| compound | unit cell, measured |
|---|---|
| NaCl (Fm-3m, sodium chloride structure, 298 K) | a = 5.64 Å |
| Ca2In(PO4)(P2O7) | a = 6.47 Å, b = 6.76 Å, c = 19.27 Å |
| Na2WTe4O12 | a = 17.35 Å, b = 5.78 Å, c = 11.27 Å |
| BaAg (FeB type) | a = 8.66 Å, b = 4.98 Å, c = 6.65 Å |
| Gd2Fe23B3 (I-43d, 298 K) | a = 14.12 Å |
| Al2O3 (R-3c, corundum) | a = 4.75 Å, c = 12.96 Å |
| KEuSiS4 (monoclinic) | a = 6.43 Å, b = 6.58 Å, c = 8.57 Å |
| Th (Im-3m, β, bcc, phase stable above 1360 C) | a = 4.12 Å |
| Ca10(PO4)6(OH)2 (P63/m, hydroxyapatite, synthetic, from nonaqueous systems) | a = 9.42 Å, c = 6.88 Å |
| W2C (P63/mmc, L'3 type, hexagonal) | a = 2.98 Å, c = 4.71 Å |
| CoRbPO4 (high-temperature form, tridymite-like) | a = 9.01 Å, b = 5.42 Å, c = 8.84 Å |
| Ce3Ni2B2N3 (tetragonal) | c = 20.28 Å |
| Th2S5 (orthorhombic) | a = 7.62 Å, b = 7.68 Å, c = 10.14 Å |
| K2Ta4O11 (tetragonal bronze) | a = 12.57 Å, c = 3.97 Å |
| Li2SO4 (monoclinic, 300 K) | a = 8.24 Å, b = 4.95 Å, c = 8.47 Å |
| SiC (hexagonal polytypes) | a = 3.07 Å |
| TiSe2 (P-3m1, CdI2 type (C6)) | a = 3.54 Å, c = 5.99 Å |
| Ca2FeReO6 (rock-salt-ordered double perovskite) | a = 5.4 Å, b = 5.53 Å, c = 7.68 Å |
| Mo50Fe33Ge17 | a = 11.15 Å, c = 20.06 Å |
| Sm2SiO4Te (monoclinic, 153 K) | a = 9.76 Å, b = 6.36 Å, c = 8.6 Å |
| Be (Im-3m, β, bcc, high-temperature form) | a = 2.55 Å |
| Ti (ω, hP2, metastable, decompressed) | a = 4.62 Å, c = 2.81 Å |
| Ba (Im-3m, bcc) | a = 5.03 Å |
| VNH4HP3O10 | a = 12.12 Å, b = 8.42 Å, c = 9.32 Å |